Laboratory data

According to lab measurements, NaBr (3p3/2, for Br) has a core-level binding energy of 182.2 eV.

According to lab measurements, PbS (Fm-3m, galena, 4f7/2, C 1s at 284.6 eV, for Pb, 298 K) has a core-level binding energy of 137.4 eV.

According to lab measurements, TiC (film, Ti 2p3/2, nanocrystalline TiC in nc-TiC/a-C(Al) coating, for Ti) has a core-level binding energy of 454.9 eV.

According to lab measurements, LiFePO4 (powder, Fe 2p3/2, Fe2+, spent battery cathode material before leaching, for Fe) has a core-level binding energy of 710.68 eV.

According to lab measurements, TiO2 (film, O 1s, lower of two fitted components, for O) has a core-level binding energy of 530.1 eV.

In the laboratory, Sn0.95Mn0.05O2 (P42/mnm, film, rutile, 2p3/2, C 1s set to 285 eV, for Mn) shows a core-level binding energy of 642.63 eV.

According to lab measurements, NdBa0.5Ca0.25Sr0.25Co2O5.58 (P4/mmm, tetragonal double perovskite, O 1s, lattice oxygen component, for O) has a core-level binding energy of 528.8 eV.

According to lab measurements, SiC (film, 2p, sputter-etched film, for Si) has a core-level binding energy of 100.3 eV.

In the laboratory, TiO2 (anatase, Ti 2p3/2, pristine nanotube array, for Ti) shows a core-level binding energy of 458.3 eV.

According to lab measurements, Sr (3d3/2, for Sr) has a core-level binding energy of 135.8 eV.

According to lab measurements, Tl (5p1/2, for Tl) has a core-level binding energy of 94.5 eV.

According to lab measurements, CuS (2p3/2, for Cu) has a core-level binding energy of 931.6 eV.

According to lab measurements, Cu2ZnSnS4 (2p3/2, for S) has a core-level binding energy of 161.5 eV.

In the laboratory, Sm (5s1/2, for Sm) shows a core-level binding energy of 33 eV.

In the laboratory, CsPbBr3 (film, cubic perovskite, 3d3/2, for Br) shows a core-level binding energy of 69.5 eV.

In the laboratory, Pr (4p3/2, for Pr) shows a core-level binding energy of 217.6 eV.